- Si (for B, 1173 K): solid solubility (lab-measured) 6e+19 per cm³